Laboratory data

In the laboratory, Al (commercial purity 1100-O, annealed) shows a transverse speed of sound of 3.1 km/s.
According to lab measurements, SiO2 (amorphous, 290 K) has a transverse speed of sound of 3.78 km/s.
According to lab measurements, LiTaO3 (along a) has a transverse speed of sound of 4.2 km/s.
In the laboratory, MgSiO3 (pyroxene (enstatite)) shows a transverse speed of sound of 4.87 km/s.
According to lab measurements, Ag (along [100], 293 K) has a transverse speed of sound of 2.07 km/s.
According to lab measurements, KCl (sylvite, isotropic polycrystalline average) has a transverse speed of sound of 2.18 km/s.
According to lab measurements, NaBi(MoO4)2 (scheelite type, polarised along [100] or [010], along [001]) has a transverse speed of sound of 2.11 km/s.
According to lab measurements, Zn has a transverse speed of sound of 2.35 km/s.
In the laboratory, Na0.42Ca0.58Al1.58Si2.42O8 (plagioclase, displacement along [-101], along [101]) shows a transverse speed of sound of 3.65 km/s.
According to lab measurements, CsCl (along [111], 293 K) has a transverse speed of sound of 1.71 km/s.
According to lab measurements, KMgF3 (polycrystal, perovskite structure) has a transverse speed of sound of 3.87 km/s.
In the laboratory, H2O (polycrystal, ice I, natural ice sheet) shows a transverse speed of sound of 1.846 km/s.
According to lab measurements, CaTiO3 (perovskite, isotropic aggregate value) has a transverse speed of sound of 5.07 km/s.
According to lab measurements, Ge (Fd-3m, diamond, [1-10] polarization, along [110]) has a transverse speed of sound of 2.77 km/s.
In the laboratory, C (diamond, polarized along [1-10], along [110], 293 K) shows a transverse speed of sound of 11.6 km/s.
In the laboratory, Mg2SiO4 (Pnma, forsterite) shows a transverse speed of sound of 5 km/s.